{"formula": "CeSn3 (Curie-Weiss fit below 3 K only, for Ce)", "source": "experimental", "effective paramagnetic moment [μB]": 0.41}
{"formula": "Gd2(SO4)3(H2O)8 (powder, from susceptibility between about 1.3 and 300 K, for Gd)", "source": "experimental", "effective paramagnetic moment [μB]": 7.8}